Pt (4f, for Pt) was studied experimentally, and its core-level binding energy equals 70.7 eV. RbBr (3d3/2, for Rb) was studied experimentally, and its core-level binding energy equals 111.5 eV. As measured, Cd (4p, unsplit, for Cd) is found to have a core-level binding energy of 67 eV. As measured, Cu2S (S 2p3/2, for S) is found to have a core-level binding energy of 162.6 eV.